Values from experiment

formula, source, unit cell
(NH4)3ZnCl5 (orthorhombic), experimental, "a = 8.74 Å, b = 9.84 Å, c = 12.61 Å"
"Yb (P63/mmc, hcp (α), 296 K)", experimental, "a = 3.88 Å, c = 6.386 Å"
"Bi0.95Er0.05FeO3 (R3c, film, rhombohedral perovskite, nominal composition, coexisting with Pnma phase)", experimental, "a = 5.563 Å, c = 13.765 Å"
"La9GdSi6O27 (P63/m, ceramic, apatite)", experimental, "a = 9.723 Å, c = 7.187 Å"
Mn5Si2 (tetragonal), experimental, "a = 8.91 Å, c = 8.716 Å"
"Cs2LiLuBr6 (P63/mmc, 6L)", experimental, "a = 7.759 Å, c = 19.196 Å"
"LiFePO4 (olivine, Pbnm setting)", experimental, b = 10.334 Å
GdCo3 (rhombohedral), experimental, "a = 5.039 Å, c = 24.522 Å"